Values from experiment

In the laboratory, NaSCN (298 K) shows a formation enthalpy of -175 kJ/mol.

According to lab measurements, UO2(NO3)2(H2O)3 (298.15 K) has a formation enthalpy of -2280.4 kJ/mol.

In the laboratory, FeO (298 K) shows a formation enthalpy of -267.1 kJ/mol.

In the laboratory, LaH2.8 shows a formation enthalpy of -234.8 kJ/mol.

In the laboratory, NaNbO3 (298 K) shows a formation enthalpy of -1315.9 kJ/mol.

In the laboratory, Li2SO4 (298 K) shows a formation enthalpy of -1424 kJ/mol.

According to lab measurements, B13P2 (298 K) has a formation enthalpy of -167 kJ/mol.

In the laboratory, Cu2O (298 K) shows a formation enthalpy of -166.53 kJ/mol.